Bandgap
- CsCdTmTe₃: 2.01 eV
- Tm: 0 eV